PbMoO4 (along [001]) by measurement -> longitudinal speed of sound 3.636 km/s
URu2Si2 (tetragonal, along a, 298 K) by measurement -> longitudinal speed of sound 5.2 km/s
NaAlSi2O6 (jadeite (pyroxene)) by measurement -> longitudinal speed of sound 8.76 km/s
Ge (along [110], 293 K) by measurement -> longitudinal speed of sound 5.41 km/s
AgBr (along [100], 293 K) by measurement -> longitudinal speed of sound 2.95 km/s
Mg2SiO4 (forsterite, along [101]) by measurement -> longitudinal speed of sound 8.959 km/s
MgSiO3 (enstatite (pyroxene)) by measurement -> longitudinal speed of sound 8.08 km/s
SiO2 (quartz, isotropic average) by measurement -> longitudinal speed of sound 6.05 km/s